- Co2MnSn (L21, spontaneous magnetisation at 4.2 or 5 K): saturation moment per atom (experimental) 1.27 μB